Experimental results

Task: give the experimental result for AgTlTe2 (tetragonal, for Tl-Te).
Answer: bond length 3.42 Å

Q: What bond length has been measured for Pd5Pu3 (Cmcm, orthorhombic, shortest distance, for Pd-Pd)?
A: 2.77 Å.

Q: What bond length has been measured for BaTiO3 (tetragonal, longer Ba-OII distance, for Ba-O, 291 K)?
A: 2.88 Å.

Q: What bond length has been measured for BaLiF3 (Pm-3m, perovskite, for Ba-F)?
A: 2.82 Å.